composition, source, density [g/cm³]
LiNbO3 (R3c), experimental, 4.6
"C0.60H0.40 (amorphous, film, hydrogenated amorphous carbon, PECVD below 300 C, high ion energy, sp3 rich; composition in atomic fractions)", experimental, 1.5
"Pb5SO8 (monoclinic, calculated from X-ray cell)", experimental, 8.1
CuO, experimental, 6.5